{"formula": "HClO4(H2O) (solid, 298.15 K)", "source": "measured", "formation enthalpy [kcal/mol]": -91}